Laboratory data

Experiment gives ZrO(OH)2 (298 K) a formation enthalpy of -357 kcal/mol.

Experiment gives Ca(H2PO4)2 (precipitated, 298 K) a formation enthalpy of -744.4 kcal/mol.

Experiment gives Co2Al9 (298 K) a formation enthalpy of -79.2 kcal/mol.

Experiments find that MnO2 (298 K) has a formation enthalpy of -125 kcal/mol.

Experiments find that CaCl2(CaO)3(H2O)16 (298 K) has a formation enthalpy of -1833 kcal/mol.

Experiments find that NiCl2(H2O)2 (298.15 K) has a formation enthalpy of -220.4 kcal/mol.

Experiment gives UO2Cl2 (298 K) a formation enthalpy of -302.9 kcal/mol.

Experiment gives Bi2Se3 (298 K) a formation enthalpy of -36.4 kcal/mol.

Experiment gives Na2O2 (298 K) a formation enthalpy of -122.9 kcal/mol.

Experiment gives Pr6O11 (298 K) a formation enthalpy of -1391 kcal/mol.

Experiments find that BeF2 has a formation enthalpy of -240 kcal/mol.

Experiments find that SrO2(H2O)8 (298 K) has a formation enthalpy of -722.6 kcal/mol.

Experiments find that CeO3(H2O)2 (298 K) has a formation enthalpy of -389 kcal/mol.

Experiments find that SiO2 (amorphous, 298 K) has a formation enthalpy of -215.95 kcal/mol.

Experiment gives KNO3 a formation enthalpy of -119.5 kcal/mol.

Experiment gives Be3N2 (298 K) a formation enthalpy of -135 kcal/mol.

Experiments find that Mg(OH)2 (brucite) has a formation enthalpy of -217.3 kcal/mol.

Experiments find that ThO2 (298 K) has a formation enthalpy of -293.2 kcal/mol.

Experiment gives KHS a formation enthalpy of -63.31 kcal/mol.

Experiment gives Cr3C2 (298 K) a formation enthalpy of -23.2 kcal/mol.

Experiments find that Ba(IO3)2 (298 K) has a formation enthalpy of -264.5 kcal/mol.

Experiments find that NiCl2 (R-3m, CdCl2 type, 298 K) has a formation enthalpy of -73 kcal/mol.

Experiments find that K2SiO3 (crystalline, from the elements, 298 K) has a formation enthalpy of -372.5 kcal/mol.

Experiment gives CuN3 (298 K) a formation enthalpy of 66.7 kcal/mol.

Experiment gives NH4Br (CsCl type, 298 K) a formation enthalpy of -64.7 kcal/mol.

Experiments find that WS2 (298 K) has a formation enthalpy of -62 kcal/mol.

Experiments find that Ag2SO4 (298 K) has a formation enthalpy of -170 kcal/mol.

Experiment gives Ce2O3 (298 K) a formation enthalpy of -434.9 kcal/mol.

Experiments find that CrSi (298 K) has a formation enthalpy of -15 kcal/mol.

Experiment gives ZnO (hexagonal, 298 K) a formation enthalpy of -83.36 kcal/mol.

Experiment gives Be2C (298 K) a formation enthalpy of -27.06 kcal/mol.

Experiments find that KNO2 has a formation enthalpy of -87.66 kcal/mol.